Reported measurements

- CaCl2 (orthorhombic): density (lab-measured) 2.2 g/cm³
- NaNO3 (soda niter): density (lab-measured) 2.3 g/cm³
- HgTe (F-43m, coloradoite): density (lab-measured) 8 g/cm³
- SiO2 (quartz, approximate, 298 K): density (lab-measured) 2.6 g/cm³
- CsPbCl3 (Pnma, orthorhombic, 298 K): density (lab-measured) 4.2 g/cm³
- Zr5Si3: density (lab-measured) 6 g/cm³
- Fe3(AsO4)2(OH)3(H2O)5 (P-43m, pharmacosiderite, calculated from X-ray cell): density (lab-measured) 2.9 g/cm³
- Pu (Fm-3m, delta, fcc, calculated from unit cell, 593 K): density (lab-measured) 16 g/cm³